Measured properties

Ge (diamond) by measurement -> work function 4.58 eV
Re (hcp) by measurement -> work function 4.96 eV
In2O3 (spacecraft surface material) by measurement -> work function 4.8 eV
Cs (polycrystal, preferred literature value) by measurement -> work function 1.9 eV
La (α, hexagonal) by measurement -> work function 3.5 eV
ZnO ((10-10) face, polished and annealed) by measurement -> work function 4.3 eV
Ni2Si by measurement -> work function 4.9 eV
TiO2 by measurement -> work function 5.4 eV
Zr (β, 2043 K) by measurement -> work function 4 eV
SrO (effective work function at T, 1050 K) by measurement -> work function 2.12 eV
Fe (Im-3m, α) by measurement -> work function 4.5 eV
Au (Fm-3m, (100) face, fcc) by measurement -> work function 5.47 eV
Ag (polycrystal, flagged as not well substantiated) by measurement -> work function 4.26 eV
C (monolayer, graphene, single layer, CVD-grown, wet-transferred) by measurement -> work function 4.92 eV
Ca (mean of several measurements) by measurement -> work function 2.76 eV
Nb (average over several experimental determinations) by measurement -> work function 3.99 eV
W ((111) face, Richardson plot slope) by measurement -> work function 4.38 eV
Au by measurement -> work function 5.31 eV
Nb (thermionic emitter) by measurement -> work function 4.01 eV
TiN (capacitor top electrode material) by measurement -> work function 4.95 eV
Cr by measurement -> work function 4.38 eV
Mn by measurement -> work function 3.95 eV
Ti by measurement -> work function 4.15 eV
Ba (photoelectric, photocathode table) by measurement -> work function 2.5 eV
Mo (polycrystal, from I ionization, high temperature) by measurement -> work function 4.29 eV
W ((411) face, 78 K) by measurement -> work function 4.42 eV
Fe (film, polycrystalline film evaporated in UHV) by measurement -> work function 4.5 eV
Cs by measurement -> work function 1.9 eV
Cu (average of widely scattered measurements) by measurement -> work function 4.47 eV
SnSe by measurement -> work function 3.9 eV
Re (P63/mmc, hcp) by measurement -> work function 5 eV
Bi (298 K) by measurement -> work function 4.31 eV